Measured properties

BiMn3Cr4O12 (A-site-ordered perovskite, G-type) by measurement -> magnetic order antiferromagnetic
Tb (spiral antiferromagnetic at higher temperature) by measurement -> magnetic order ferromagnetic
LaFeAsO (low temperature, collinear stripe-like) by measurement -> magnetic order antiferromagnetic
KCuF3 (tetragonal perovskite, A type, one-dimensional character) by measurement -> magnetic order antiferromagnetic
MnCO3 (weak ferromagnetism) by measurement -> magnetic order antiferromagnetic
Fe7Se8 (B8_1 type with ordered vacancies) by measurement -> magnetic order ferrimagnetic
Y(Co0.85Al0.15)2 (Fd-3m, C15 Laves (MgCu2 type)) by measurement -> magnetic order ferromagnetic
TmTe (Fm-3m, rocksalt, below antiferroquadrupolar order at 1.8 K) by measurement -> magnetic order antiferromagnetic
FePt (fcc, atomically disordered) by measurement -> magnetic order ferromagnetic
TbNiSn (Pnma, TiNiSi type) by measurement -> magnetic order antiferromagnetic
Fe (monolayer, one atomic layer on W(001)) by measurement -> magnetic order antiferromagnetic
DyNiSi2 (Cmcm, CeNiSi2 type) by measurement -> magnetic order antiferromagnetic
Sc3In (P63/mmc, hexagonal) by measurement -> magnetic order ferromagnetic
Pr0.8Gd0.2B4 (ground state, below a ferromagnetic phase) by measurement -> magnetic order antiferromagnetic
SmFe4P12 (filled skutterudite) by measurement -> magnetic order ferromagnetic
MnNi3 (atomically ordered, slow-cooled or annealed near 400 C) by measurement -> magnetic order ferromagnetic